- LiNbO3 (at 1440 nm, along c): refractive index (measured) 2.1413